Reported measurements

Task: give the experimental result for Nd2S3 (cubic).
Answer: microindentation hardness 330 kgf/mm²

Task: give the experimental result for VC (cubic).
Answer: microindentation hardness 2600 kgf/mm²

Task: give the experimental result for VN0.93 (load 100 g).
Answer: microindentation hardness 1230 kgf/mm²

Q: What microindentation hardness has been measured for NbSi2 (P6222, C40, 100 g load)?
A: 700 kgf/mm².

Task: give the experimental result for Mn (film, electrodeposited, 0.4% S in deposit).
Answer: microindentation hardness 1120 kgf/mm²

Task: give the experimental result for ZrSi2 (Cmcm, C49, 50 g load).
Answer: microindentation hardness 1060 kgf/mm²

Task: give the experimental result for Mo2B5 (along c).
Answer: microindentation hardness 1960 kgf/mm²

Q: What microindentation hardness has been measured for NbN (cubic)?
A: 1670 kgf/mm².

Task: give the experimental result for NbC0.99 (load 50 g).
Answer: microindentation hardness 2170 kgf/mm²

Q: What microindentation hardness has been measured for Cr23C6 (50-200 g load)?
A: 1000 kgf/mm².

Q: What microindentation hardness has been measured for ThAl3?
A: 520 kgf/mm².

Q: What microindentation hardness has been measured for CaAl12O19?
A: 2200 kgf/mm².

Q: What microindentation hardness has been measured for Mo5Si3 (100 g load)?
A: 1170 kgf/mm².

Task: give the experimental result for AlN.
Answer: microindentation hardness 1230 kgf/mm²

Q: What microindentation hardness has been measured for Ga2Se3 (defect zinc blende)?
A: 310 kgf/mm².

Task: give the experimental result for TaB2 (P6/mmm, C32, hexagonal, 50 g load).
Answer: microindentation hardness 2200 kgf/mm²

Task: give the experimental result for Bi0.368Sb0.632 (polycrystal, 10 g load, homogeneous grains, melt cooled at 3600 deg/min, 298 K).
Answer: microindentation hardness 102 kgf/mm²

Task: give the experimental result for ZrN (30 g load, 293 K).
Answer: microindentation hardness 1990 kgf/mm²

Task: give the experimental result for CrN.
Answer: microindentation hardness 1080 kgf/mm²

Task: give the experimental result for V3B4 (Immm, D7b, Mn3B4 type, approximate, 50 g load).
Answer: microindentation hardness 2350 kgf/mm²

Task: give the experimental result for CrSi2 (P6222, hexagonal).
Answer: microindentation hardness 1150 kgf/mm²

Q: What microindentation hardness has been measured for Al2O3 (R-3c, α, corundum, synthetic, maximum over orientations)?
A: 2250 kgf/mm².

Q: What microindentation hardness has been measured for TiC (cubic)?
A: 2620 kgf/mm².

Q: What microindentation hardness has been measured for ThB6 (load 20 g)?
A: 1740 kgf/mm².

Q: What microindentation hardness has been measured for CrSi2 (cast, load 50 g)?
A: 704 kgf/mm².

Task: give the experimental result for VC0.72 (load 50 g).
Answer: microindentation hardness 2010 kgf/mm²

Q: What microindentation hardness has been measured for Sn (projected-area hardness from both Knoop diagonals, 0.98 N load, high-purity metal)?
A: 7.1 kgf/mm².

Q: What microindentation hardness has been measured for ZnSe (F-43m, sphalerite, 50 g load)?
A: 135 kgf/mm².

Q: What microindentation hardness has been measured for SiC (50 gf load)?
A: 3500 kgf/mm².

Task: give the experimental result for Si3N4 (mixture of α and β, 50 gf load).
Answer: microindentation hardness 3337 kgf/mm²

Task: give the experimental result for ZrC (cubic).
Answer: microindentation hardness 1830 kgf/mm²

Q: What microindentation hardness has been measured for NbC (film, vapour-deposited at 550 C)?
A: 2300 kgf/mm².